{"formula": "Ge (approximate, for Mg, 1173 K)", "source": "experimental", "diffusion coefficient [cm²/s]": 8e-09}
{"formula": "Zr (P63/mmc, α, random crystal orientation, for Zn, 1099 K)", "source": "experimental", "diffusion coefficient [cm²/s]": 2.8e-11}
{"formula": "Fe3O4 (polycrystal, for Fe, 1073 K)", "source": "experimental", "diffusion coefficient [cm²/s]": 3.3e-11}
{"formula": "WO3 (film, chemical diffusion coefficient, electrodeposited film, for Li)", "source": "experimental", "diffusion coefficient [cm²/s]": 2e-11}